Reported measurements

Experiment gives TiB2 (P6/mmm, hexagonal) an elastic constant C13 of 99 GPa. Experiments find that Be (hexagonal, 225 K) has an elastic constant C13 of 13 GPa. Experiments find that Sb (trigonal, adiabatic, 298 K) has an elastic constant C13 of 26 GPa. Experiment gives NH4H2AsO4 (293 K) an elastic constant C13 of 18 GPa. Experiments find that In (tetragonal, adiabatic, 300 K) has an elastic constant C13 of 42 GPa. Experiment gives Al2O3 (R-3c, corundum, 600 K) an elastic constant C13 of 113 GPa. Experiments find that AlN (P63mc, wurtzite) has an elastic constant C13 of 106 GPa. Experiment gives MoS2 an elastic constant C13 of 23 GPa. Experiments find that Y (75 K) has an elastic constant C13 of 18 GPa. Experiment gives H2O (hexagonal ice, 257 K) an elastic constant C13 of 5.8 GPa. Experiment gives ZnS (hexagonal, constant electric field, 298 K) an elastic constant C13 of 46 GPa. Experiments find that Al2O3 (sapphire, synthetic, 293 K) has an elastic constant C13 of 111 GPa. Experiments find that Fe2SiO4 (fayalite (olivine), 298 K) has an elastic constant C13 of 92 GPa. Experiments find that ZnO has an elastic constant C13 of 118 GPa. Experiments find that HgIn2Te4 (I-42m, defect stannite) has an elastic constant C13 of 22 GPa. Experiments find that ZnO (film, c-axis-oriented sputtered film on Al2O3, effective constants) has an elastic constant C13 of 83 GPa. Experiments find that FeSiO3 (ferrosilite, orthorhombic pyroxene, 298 K) has an elastic constant C13 of 72 GPa. Experiment gives MgSiO3 (perovskite, adiabatic, 298 K) an elastic constant C13 of 147 GPa. Experiment gives Li2SO4(H2O) (293 K) an elastic constant C13 of 17 GPa. Experiments find that BaSO4 (barite, 298 K) has an elastic constant C13 of 32 GPa. Experiments find that BaTiO3 has an elastic constant C13 of 111 GPa. Experiment gives Tl (P63/mmc, α-Tl, hcp) an elastic constant C13 of 30 GPa. Experiments find that Al2O3 (R-3c, sapphire) has an elastic constant C13 of 117 GPa.